formula & method & band gap [eV] \\
\hline
AlSb (indirect, 300 K) & experiment & 1.61 \\